Experimental results

By experiment, one obtains for CaZn2(PO4)2(H2O)2 (scholzite) a unit cell of a = 17.14 Å, b = 22.19 Å, c = 6.61 Å.
Measurements on FePO4(H2O)2 (strengite) yield a unit cell of a = 10.07 Å, b = 9.82 Å, c = 8.67 Å.
Measurements on NpFe2 (Fd-3m, cubic Laves phase (MgCu2 type)) yield a unit cell of a = 7.144 Å.
Measurements on MgSiO3 (perovskite) yield a unit cell of a = 4.777 Å, b = 4.929 Å, c = 6.898 Å.
Measurements on PbFe3(PO4)(SO4)(OH)6 (R-3m, corkite) yield a unit cell of a = 7.22 Å.
By experiment, one obtains for Pb(Zr0.52Ti0.48)0.94375Fe0.075O3 (R3m, powder, rhombohedral, nominal composition, hexagonal axes, coexisting with tetragonal phase, 298 K) a unit cell of a = 5.694 Å, c = 13.926 Å.
By experiment, one obtains for Pr (hexagonal) a unit cell of a = 3.67 Å, c = 11.84 Å.
Measurements on AuSb2 (cP12) yield a unit cell of a = 6.66 Å.
Measurements on SrWO4 (I41/a, powder, scheelite, 303 K) yield a unit cell of a = 5.419 Å, c = 11.955 Å.
By experiment, one obtains for Te (chain structure) a unit cell of a = 4.45 Å.
Measurements on SiO2 (P-62c, β-tridymite, high-temperature form) yield a unit cell of a = 5.03 Å, c = 8.22 Å.
By experiment, one obtains for Y3ReO8 (β, P21/a setting with c as unique axis) a unit cell of a = 14.391 Å, b = 7.196 Å, c = 6.045 Å.
Measurements on Al65Cu20Fe10Mn5 (one-dimensional quasicrystal, periodic direction, variant 3) yield a unit cell of a = 29.9 Å, c = 12 Å.
By experiment, one obtains for ErNi2B2C (I4/mmm, 298 K) a unit cell of a = 3.5 Å.
Measurements on MoB2 (hexagonal) yield a unit cell of a = 3.06 Å.
By experiment, one obtains for Ba8Ni6N7 a unit cell of a = 9.487 Å, b = 16.578 Å, c = 12.137 Å.